Reported measurements

ZrC0.98 (Fm-3m, B1 (NaCl type)) was studied experimentally, and its unit cell equals a = 4.698 Å. Fe(PO3)2 was studied experimentally, and its unit cell equals a = 9.777 Å, b = 8.994 Å, c = 4.968 Å. PrAu2Si2 (I4/mmm, powder, ThCr2Si2 type) was studied experimentally, and its unit cell equals a = 4.303 Å, c = 10.19 Å. As measured, U (Im-3m, gamma, bcc, 1078 K) is found to have a unit cell of a = 3.524 Å. As measured, Eu2(WO4)3 (monoclinic) is found to have a unit cell of a = 11.4 Å, b = 11.43 Å, c = 7.65 Å. As measured, FeSe (bulk, in-plane) is found to have a unit cell of a = 3.765 Å. Tb3In5S12 (monoclinic, unique axis c) was studied experimentally, and its unit cell equals a = 11 Å, b = 21.26 Å, c = 3.897 Å. Nd1.1417Fe4B4 (298 K) was studied experimentally, and its unit cell equals a = 7.124 Å. Tl2AgBi(NO2)6 (cubic) was studied experimentally, and its unit cell equals a = 11.06 Å. La (Im-3m, γ, bcc, high-temperature phase, stable above 864 C) was studied experimentally, and its unit cell equals a = 4.26 Å. As measured, La5.99Ce0.01Ba4(SiO4)6F2 (P63/m, powder, fluorapatite structure) is found to have a unit cell of a = 9.862 Å, c = 7.331 Å. As measured, Tl2Ba2CaCu2O8 is found to have a unit cell of a = 3.86 Å, c = 29.39 Å. Ca10Mg2Al4Si9O34(OH)4 (S2_3 type) was studied experimentally, and its unit cell equals a = 15.66 Å, c = 11.85 Å. Pb14As3.78Sb2.22S23 (jordanite, monoclinic) was studied experimentally, and its unit cell equals a = 8.934 Å, b = 31.891 Å, c = 8.472 Å. La1.82Sr0.18CuO4 (tetragonal) was studied experimentally, and its unit cell equals a = 3.77 Å, c = 13.25 Å. As measured, CaB2O4 (III (orthorhombic)) is found to have a unit cell of a = 11.38 Å, b = 6.382 Å, c = 11.304 Å.